Reported measurements

formula	density (measured) [g/cm³]
SrCdSnSe4 (orthorhombic, X-ray density)	5.196
CeO2	7
ErB66 (cubic)	2.73
PbSO4	6.323
MnAl2Si2O6(OH)4 (carpholite)	2.94
Os (wrought metal)	22.61
YB66 (Fm-3c, 300 K)	2.5687
Eu2GeSe4 (α, monoclinic, calculated from X-ray cell, 296 K)	5.86